Reported measurements

Measurements on Ce yield a Young's modulus of 34 GPa.

Measurements on W (Im-3m, bcc, in tension) yield a Young's modulus of 414 GPa.

Measurements on YBa2Cu3O7 (orthorhombic, TSMG-textured, 300 K) yield a Young's modulus of 193 GPa.

By experiment, one obtains for Al2O3 (ceramic, α) a Young's modulus of 366 GPa.

By experiment, one obtains for Ta (fiber or wire) a Young's modulus of 193 GPa.

By experiment, one obtains for Co (298 K) a Young's modulus of 212.8 GPa.

Measurements on Au (polycrystal, annealed, commercial purity) yield a Young's modulus of 79.979 GPa.

By experiment, one obtains for Si (substrate wafer, indentation elastic modulus) a Young's modulus of 147 GPa.